Values from experiment

compound	linear thermal expansion coefficient (measured) [10⁻⁶/K]
AlN (along c, 293 to 1073 K)	4.2
W2B5 (hexagonal)	5
Pt (273 to 573 K)	9.2
Nb (Im-3m, bcc, 300 K)	7.3
Fe (173 to 273 K)	10
Co (hexagonal, 273 to 373 K)	13
CaF2 (ceramic, 293 to 573 K)	20
MgF2 (P42/mnm, rutile, along a)	9.4
Si3N4 (ceramic, α and β mixture, hot isostatically pressed, Mg, Fe, Al, W impurities)	3.5
Y2(WO4)3 (orthorhombic, along c, 473 to 1073 K)	-6.7
Zr0.92Y0.16O2.08 (8 mol% Y2O3-stabilised zirconia)	10
Al2O3 (ceramic, 99% alumina ceramic, 298 to 373 K)	5.9